[lab-measured] CuInSe2 (I-42d, chalcopyrite): unit cell = c = 11.642 Å
[lab-measured] Ca2Mg0.044K0.020Fe0.032Al0.043Si0.933O4 (isolated from cement clinker; traces of Na, Ti, Mn, P): unit cell = a = 5.504 Å, b = 6.762 Å, c = 9.328 Å
[lab-measured] U0.958Zr0.042Al2 (Fd-3m, MgCu2 type (C15)): unit cell = a = 7.76 Å
[lab-measured] La0.8Sr0.2Co0.4Fe0.6O3 (powder, orthorhombic perovskite): unit cell = a = 5.442 Å, b = 5.497 Å, c = 7.689 Å
[lab-measured] Zn2PtO4 (Fd-3m, spinel): unit cell = a = 8.55 Å
[lab-measured] Nb2O5 (monoclinic): unit cell = a = 21.16 Å, b = 3.822 Å, c = 19.35 Å
[lab-measured] CaAl2Si2O8 (anorthite, 298 K): unit cell = a = 8.177 Å, b = 12.877 Å, c = 14.169 Å
[lab-measured] Na8(AlSiO4)6(NO2)2 (P-43n, powder, sodalite, in air, before oxidation, 900 K): unit cell = a = 9.062 Å
[lab-measured] Cr3P (Fe3P type): unit cell = a = 9.15 Å, c = 4.57 Å
[lab-measured] Na2Cu(SO4)2(H2O)2 (kröhnkite): unit cell = a = 5.807 Å, b = 12.656 Å, c = 5.517 Å
[lab-measured] La3BiTi3O12: unit cell = a = 5.39 Å, b = 5.39 Å, c = 32.8 Å
[lab-measured] Co3(AsO4)2(H2O)8 (erythrite): unit cell = a = 10.11 Å, b = 13.43 Å, c = 4.76 Å
[lab-measured] (NH4)2Cr2O7: unit cell = a = 7.78 Å, b = 7.54 Å, c = 13.27 Å
[lab-measured] GdCrO3 (GdFeO3 type): unit cell = a = 5.312 Å, b = 5.514 Å, c = 7.611 Å
[lab-measured] Ni3Sn (P63/mmc, Mg3Cd type, LT, annealed at 700 °C, in Ni-P-Sn multiphase sample): unit cell = a = 5.296 Å
[lab-measured] Dy3InS6 (Sm3InS6 type): unit cell = a = 16.82 Å, b = 13.82 Å, c = 4 Å
[lab-measured] Cr23C6: unit cell = a = 10.659 Å
[lab-measured] USi3 (Pm-3m, Cu3Au type): unit cell = a = 4.035 Å
[lab-measured] PuAl2 (Fd-3m, Cu2Mg type): unit cell = a = 7.838 Å
[lab-measured] CdSe (P63mc, wurtzite, table headed low temperature): unit cell = a = 4.309 Å
[lab-measured] Ni(NH3)6(ClO4)2 (K2PtCl6 type): unit cell = a = 11.42 Å
[lab-measured] K2Zn5Fe3Al(SO4)12(H2O)18 (Fd-3c, zincovoltaite): unit cell = a = 27.18 Å
[lab-measured] Cs2AgBi(NO2)6 (J2_1 or related structure): unit cell = a = 11.19 Å
[lab-measured] Pu2C3 (I-43d, C3Pu2 type): unit cell = a = 8.13 Å
[lab-measured] Pb24Ag0.2Sn8.8Sb7.8Fe3.74S55.6 (potosiite, H component subcell of misfit layer structure): unit cell = c = 6.26 Å
[lab-measured] FeTiH1.9 (γ (monoclinic)): unit cell = a = 4.713 Å, b = 2.834 Å, c = 4.731 Å
[lab-measured] BaLaB9O16 (powder, hexagonal): unit cell = a = 7.878 Å, c = 15.632 Å
[lab-measured] TaC0.47 (C6, indexed as L3' type): unit cell = a = 3.104 Å, c = 4.94 Å
[lab-measured] NdCoO3 (perovskite, only a listed): unit cell = a = 3.777 Å
[lab-measured] UAl4 (UAl4 type): unit cell = a = 4.41 Å, b = 6.27 Å, c = 13.71 Å
[lab-measured] Sn (alpha): unit cell = a = 6.489 Å
[lab-measured] Rb2GeF6 (P63mc, hexagonal, Rb2MnF6 type): unit cell = a = 5.94 Å, c = 9.63 Å